Measured properties

[lab-measured] Al (conductivity, phonon-limited (ideal) part, 300 K): resistivity = 2.7 μΩ cm
[lab-measured] Co (293 K): resistivity = 6 μΩ cm
[lab-measured] La80Al20 (amorphous): resistivity = 163 μΩ cm
[lab-measured] TiC (Fm-3m, NaCl type, 298 K): resistivity = 105 μΩ cm
[lab-measured] Fe0.942Si0.058: resistivity = 50 μΩ cm
[lab-measured] Pt0.848Ir0.152 (293 K): resistivity = 27 μΩ cm
[lab-measured] Fe0.412Ni0.588 (40 wt% Fe, 273 K): resistivity = 20 μΩ cm
[lab-measured] La (293 K): resistivity = 60 μΩ cm
[lab-measured] Cu (annealed, mean value, 291 K): resistivity = 1.6 μΩ cm
[lab-measured] K (80 K): resistivity = 1.4 μΩ cm
[lab-measured] Ni0.864W0.136 (film, as electrodeposited, supersaturated solid solution): resistivity = 93 μΩ cm
[lab-measured] In (tetragonal, 273 K): resistivity = 8.3 μΩ cm
[lab-measured] Be (printed as conductivity, 298 K): resistivity = 4 μΩ cm
[lab-measured] Pt0.442Rh0.558 (nominal Pt-40 wt% Rh): resistivity = 17 μΩ cm
[lab-measured] C (graphite, natural crystal, along c, 78 K): resistivity = 2300 μΩ cm
[lab-measured] Cu (electrical conductivity, 293 K): resistivity = 1.7 μΩ cm
[lab-measured] Ir (electrical conductivity): resistivity = 4.6 μΩ cm
[lab-measured] Sb (293 K): resistivity = 38 μΩ cm
[lab-measured] Cu0.53Ni0.47 (300 K): resistivity = 50 μΩ cm
[lab-measured] Ni (conductivity, dc, 298 K): resistivity = 6.9 μΩ cm
[lab-measured] WC (P-6m2, Bh type, simple hexagonal): resistivity = 22 μΩ cm
[lab-measured] Pt0.826Rh0.174 (10 wt% Rh): resistivity = 19 μΩ cm
[lab-measured] Fe0.942Si0.058 (polycrystal, wrought, nominal Fe-3% Si by weight): resistivity = 50 μΩ cm
[lab-measured] Zr4Al3 (293 K): resistivity = 106 μΩ cm
[lab-measured] Rh (polycrystal, 573.2 K): resistivity = 10 μΩ cm
[lab-measured] Ag (at least 99.999% pure, 293 K): resistivity = 1.6 μΩ cm
[lab-measured] Be (at normal temperature, along a): resistivity = 3.1 μΩ cm
[lab-measured] TiSi2 (along c, 293 K): resistivity = 12 μΩ cm
[lab-measured] Nb (polycrystal, 99.9% pure wire, vacuum annealed at 1000 C, 293 K): resistivity = 15 μΩ cm
[lab-measured] Cd (at standard temperature, along a): resistivity = 6.5 μΩ cm
[lab-measured] Ti3SiC2 (300 K): resistivity = 23 μΩ cm
[lab-measured] Ni0.388Fe0.612 (technical alloy): resistivity = 60 μΩ cm